Reported measurements

Q: What thermal conductivity has been measured for Fe (298 K)?
A: 78 W/(m K).